composition, source, cohesive energy [kJ/mol]
"Fe(OH)2 (standard enthalpy of atomisation at 298 K, 298 K)", experimental, 1918.9